Q: What standard entropy has been measured for Mg3Al2Si3O12 (pyrope, 298 K)?
A: 260.76 J/(mol K).

Q: What standard entropy has been measured for MnS (298 K)?
A: 78.2 J/(mol K).

Task: give the experimental result for Mg2V2O7 (298 K).
Answer: standard entropy 200 J/(mol K)

Q: What standard entropy has been measured for Mo2C (298.15 K)?
A: 65.82 J/(mol K).